Measured properties

Q: What effective paramagnetic moment has been measured for Na5V3F14 (powder, for V)?
A: 2.5 μB.

Task: give the experimental result for ErNi7B3 (for Er).
Answer: effective paramagnetic moment 9.8 μB

Q: What effective paramagnetic moment has been measured for ReCl6 (for Re, 298 K)?
A: 1.9 μB.

Q: What effective paramagnetic moment has been measured for Tm2O2SO4 (powder, Curie-Weiss fit below 40 K, for Tm)?
A: 7.4 μB.

Task: give the experimental result for UIr (Curie-Weiss fit above 500 K, for U, 500 to 800 K).
Answer: effective paramagnetic moment 3.6 μB

Q: What effective paramagnetic moment has been measured for NaIrF6 (for Ir, 298 K)?
A: 1.2 μB.

Task: give the experimental result for CoTiO3 (for Co, in the basal plane).
Answer: effective paramagnetic moment 5.3 μB

Task: give the experimental result for RbMnCl3 (for Mn).
Answer: effective paramagnetic moment 5.3 μB

Task: give the experimental result for TmFeO3 (Pnma, for Tm).
Answer: effective paramagnetic moment 7.3 μB

Q: What effective paramagnetic moment has been measured for Cr3S4 (for Cr, 275 to 1100 K)?
A: 4.2 μB.

Task: give the experimental result for CeIn3 (Pm-3m, AuCu3 type, average of values, high-temperature Curie-Weiss fit, for Ce).
Answer: effective paramagnetic moment 2.6 μB

Task: give the experimental result for CrF4 (Curie-Weiss law obeyed, for Cr).
Answer: effective paramagnetic moment 3 μB

Q: What effective paramagnetic moment has been measured for Ho2(SO4)3(H2O)8 (for Ho, 298 K)?
A: 10 μB.

Q: What effective paramagnetic moment has been measured for TbNi2B2C (for Tb, in the basal plane, 20 to 300 K)?
A: 9.7 μB.

Q: What effective paramagnetic moment has been measured for EuNi2As2 (for Eu)?
A: 7.4 μB.

Task: give the experimental result for AgF2 (room-temperature moment, for Ag, 298 K).
Answer: effective paramagnetic moment 2 μB

Q: What effective paramagnetic moment has been measured for BiCrO3 (C2/c, for Cr, 250 to 400 K)?
A: 4.2 μB.

Task: give the experimental result for MnAu2 (tetragonal, for Mn).
Answer: effective paramagnetic moment 5 μB

Q: What effective paramagnetic moment has been measured for UFe4P12 (Im-3, filled skutterudite, Curie-Weiss fit below about 80 K, for U)?
A: 2.2 μB.

Q: What effective paramagnetic moment has been measured for URh2Si2 (I4/mmm, ThCr2Si2 type, for U)?
A: 2.6 μB.

Task: give the experimental result for AmI2 (monoclinic, for Am).
Answer: effective paramagnetic moment 6.7 μB

Task: give the experimental result for Bi4Ti2.90Mn0.10O11.7 (layered perovskite, from susceptibility at this temperature, for Mn, 90 K).
Answer: effective paramagnetic moment 4.2 μB

Task: give the experimental result for CrBe12 (I4/mmm, Mn12Th type, for Cr).
Answer: effective paramagnetic moment 1.4 μB

Q: What effective paramagnetic moment has been measured for Np2C3 (I-43d, Pu2C3 type, for Np)?
A: 1.7 μB.

Task: give the experimental result for Ho2Co7B3 (for Co).
Answer: effective paramagnetic moment 2.2 μB

Task: give the experimental result for Mn5Ge3 (for Mn).
Answer: effective paramagnetic moment 3.4 μB

Q: What effective paramagnetic moment has been measured for CeAl3 (for Ce)?
A: 2.6 μB.

Task: give the experimental result for Pu3S4 (I-43d, Th3P4 type, for Pu).
Answer: effective paramagnetic moment 1.2 μB

Q: What effective paramagnetic moment has been measured for NdB6 (for Nd, 80 to 300 K)?
A: 3.5 μB.

Q: What effective paramagnetic moment has been measured for LiMn2O4 (polycrystal, spinel, Curie-Weiss fit above 230 K; likely oxygen-rich, Mn valence about +3.75, for Mn)?
A: 4.2 μB.

Task: give the experimental result for K2Ni(SO4)2(H2O)6 (for Ni, 300 K).
Answer: effective paramagnetic moment 3.2 μB

Q: What effective paramagnetic moment has been measured for GdFe4As12 (Im-3, filled skutterudite, per formula unit, fitted above 150 K, may include small Fe contribution, for Gd)?
A: 8.1 μB.